Values from experiment

compound & method & linear thermal expansion coefficient [10⁻⁶/K] \\
\hline
Ti2SC (211 MAX phase, along c) & experiment & 8.8 \\
Be (P63/mmc, hcp, longitudinal direction, 573 K) & experiment & 14 \\
SiO2 (amorphous, fused silica, >98% SiO2) & experiment & 0.5 \\
KMg3(Si3Al)O10F2 (C2/m, fluor-phlogopite, mean above 400 °C, along a*) & experiment & 6.7 \\
C (Fd-3m, diamond, below 500 C) & experiment & 1 \\
Al6Si2O13 (mullite, 298 to 1073 K) & experiment & 4.8 \\
Ge (diamond structure, 298 K) & experiment & 5.7 \\
Xe (solid, 54 K) & experiment & 190 \\
Mg1.98Zn0.02Al4Si5O18 (hexagonal cordierite (indialite structure), along a, 298 to 1083 K) & experiment & 2.56 \\
Co (polycrystal, sintered) & experiment & 12.2 \\
NaBr (Fm-3m, rocksalt, 293 K) & experiment & 42 \\
Mg (along c, 14 K) & experiment & 0.084 \\